Reported measurements

## AlN (ceramic, commercial sintered ceramic)
Measured results
linear thermal expansion coefficient: 5 10⁻⁶/K

## Y0.7Ca0.3Cr0.9Zn0.1O3 (ceramic, in air, oxygen content nominal, 1023 K)
Measured results
linear thermal expansion coefficient: 10.8 10⁻⁶/K